Measured properties

- NaK2Co(NO2)6: refractive index (experimental) 1.7
- P (at 589 nm, isometric (colorless or yellow)): refractive index (experimental) 2.1
- NiCO3(H2O)6 (C2/c, at 589 nm, hellyerite, greatest principal value): refractive index (experimental) 1.5
- NiAs (P63/mmc, nickeline, green light, in the basal plane): refractive index (experimental) 1.5
- ZnSe (mid-infrared): refractive index (experimental) 2.4
- MgCO3 (at 589 nm, magnesite, in the basal plane): refractive index (experimental) 1.7
- TiO2 (I41/amd, at 579 nm, anatase, in the basal plane, 298 K): refractive index (experimental) 2.6
- NaBe4SbO7 (at 589 nm, swedenborgite, along c): refractive index (experimental) 1.8
- PbU4O13(H2O)4 (Cmc21, at 589 nm, fourmarierite, middle principal value): refractive index (experimental) 1.9
- Nb2O5 (film, plasma-grown oxide on Nb): refractive index (experimental) 2.3
- Na2SO4 (at 589 nm, thenardite, greatest principal value): refractive index (experimental) 1.5
- K2S2O6 (at 405 nm, in the basal plane, 298 K): refractive index (experimental) 1.5
- Al2O3 (R-3c, at 694.3 nm, corundum (ruby), doped with 0.05 wt% Cr2O3, along c, 298 K): refractive index (experimental) 1.8
- ZnS (film, at 1000 nm): refractive index (experimental) 2.3
- ZrO2 (at 589 nm, middle principal value): refractive index (experimental) 2.2
- LiTaO3 (at 550 nm, wavelength approximate, along c): refractive index (experimental) 2.2
- Al2O3 (R-3c, at 1000 nm, sapphire): refractive index (experimental) 1.8
- NaAl3Si3O10(OH)2 (at 589 nm, paragonite, least principal value): refractive index (experimental) 1.6
- Si0.8H0.2 (amorphous, film, at 2480 nm, a-Si:H, reactively sputtered, 20 at.% H, about 10% voids, approximate): refractive index (experimental) 3
- ZnSe (infrared window material): refractive index (experimental) 2.4
- Au (film, at 580 nm, very thin film, about 12.6 nm thick): refractive index (experimental) 0.49
- Fe3Al4(PO4)4(OH)6(H2O)2 (at 589 nm, gormanite, middle principal value): refractive index (experimental) 1.7
- YVO4 (at 589 nm, in the basal plane): refractive index (experimental) 2
- GaAs (at the GaAs laser emission wavelength, near 860 nm): refractive index (experimental) 3.6
- LiF (at 200 nm): refractive index (experimental) 1.4
- MgNa2(SO4)2(H2O)4 (astrakanite, middle principal value): refractive index (experimental) 1.5
- Nd(Ag(CN)2)3(H2O)3 (at 589 nm, least principal value): refractive index (experimental) 1.7
- ZrO2 (film, at 550 nm, wavelength approximate): refractive index (experimental) 2
- Ge (at 2060 nm, cubic): refractive index (experimental) 4.1
- HIO3 (at 1500 nm, α, least principal value, 293 K): refractive index (experimental) 1.8
- SnO2 (P42/mnm, cassiterite, green light, artificial violet crystal, in the basal plane): refractive index (experimental) 2
- Rb2Mg(SO4)2(H2O)6 (monoclinic, greatest principal value): refractive index (experimental) 1.5